Laboratory data

As measured, Mg (polycrystal, extruded, in tension) is found to have a Young's modulus of 45 GPa.

As measured, Te is found to have a Young's modulus of 41.4 GPa.

Si3N4 (ceramic, typical engineering ceramic) was studied experimentally, and its Young's modulus equals 305 GPa.

AgBr (Fm-3m, rock salt, along [100]) was studied experimentally, and its Young's modulus equals 32.9 GPa.

As measured, Al2SiO4F2 (topaz, along a) is found to have a Young's modulus of 225.6 GPa.

Th (quasi-isotropic, 298 K) was studied experimentally, and its Young's modulus equals 69.83 GPa.

As measured, V (Im-3m, bcc) is found to have a Young's modulus of 125.5 GPa.

As measured, ThO2 (ceramic, pore-free) is found to have a Young's modulus of 261 GPa.

Ni was studied experimentally, and its Young's modulus equals 208 GPa.

As measured, Pd is found to have a Young's modulus of 115 GPa.

As measured, BaTiO3 (ceramic, poled, parallel to polarization) is found to have a Young's modulus of 110 GPa.

As measured, Fe is found to have a Young's modulus of 216.9 GPa.

As measured, Au (Fm-3m, fcc) is found to have a Young's modulus of 81.2 GPa.

As measured, KPb2Cl5 (P21/c, E3, approximate) is found to have a Young's modulus of 27 GPa.

SiC (ceramic, typical structural ceramic) was studied experimentally, and its Young's modulus equals 350 GPa.

Re (hexagonal) was studied experimentally, and its Young's modulus equals 460.91 GPa.

As measured, MoSi2 (I4/mmm, tetragonal, sample density 5.966 g/cm3, about 95% dense, 298 K) is found to have a Young's modulus of 379.5 GPa.

As measured, Al (polycrystal) is found to have a Young's modulus of 64.72 GPa.

Al2O3 (R-3c, ceramic, corundum, 99.9% pure, 1-6 um grains) was studied experimentally, and its Young's modulus equals 366 GPa.

Te (P3121) was studied experimentally, and its Young's modulus equals 39 GPa.

As measured, Ti (isotropic) is found to have a Young's modulus of 115.7 GPa.

As measured, Al (polycrystal, sheet) is found to have a Young's modulus of 70 GPa.

As measured, UO2 is found to have a Young's modulus of 200 GPa.

Bi (rhombohedral, 293 K) was studied experimentally, and its Young's modulus equals 34 GPa.

Al2O3 (ceramic, sintered) was studied experimentally, and its Young's modulus equals 395 GPa.

As measured, PbTiO3 (tetragonal, a domain, in-plane polarization, along a) is found to have a Young's modulus of 71.9 GPa.

As measured, W (fibre or wire) is found to have a Young's modulus of 407 GPa.

As measured, BN (F-43m, cubic) is found to have a Young's modulus of 847 GPa.

As measured, Au (along [100]) is found to have a Young's modulus of 43 GPa.

C (diamond, 298 K) was studied experimentally, and its Young's modulus equals 1028.4 GPa.

As measured, Li2SO4(H2O) (along b) is found to have a Young's modulus of 46 GPa.

As measured, W (polycrystal, typical value, isotropic, 298 K) is found to have a Young's modulus of 400 GPa.